Experimental results

In the laboratory, GdCo2 (dilute Cd impurity probe on Gd site, for Cd) shows a hyperfine field of 21.8 T.
According to lab measurements, Fe (at dilute implanted Er impurity, extrapolated to 0 K, for Er) has a hyperfine field of 768 T.
In the laboratory, GdBaFe2O5.019 (powder, Fe3+ site, charge-ordered state, approximate, for Fe) shows a hyperfine field of 50 T.
In the laboratory, Ti0.95Fe0.05O2 (P42/mnm, polycrystal, rutile, Fe3+ distributed sextet, for Fe, 4.3 K) shows a hyperfine field of 42 T.
According to lab measurements, Fe3O4 (magnetite, below Verwey transition, B-site Fe2+ (II), no applied field, for Fe, 4.2 K) has a hyperfine field of 35.9 T.
In the laboratory, Tb3Fe26Cr3 (polycrystal, site group 2 (Fe5, Fe10), for Fe, 4.2 K) shows a hyperfine field of 26.2 T.
In the laboratory, BiFeO3 (rhombohedrally distorted perovskite, bulk, sextet 1 of two-sextet fit, for Fe, 298 K) shows a hyperfine field of 49.8 T.
In the laboratory, SrFe12O19 (powder, M-type hexagonal ferrite, 2b bipyramidal site, for Fe, 298 K) shows a hyperfine field of 40.59 T.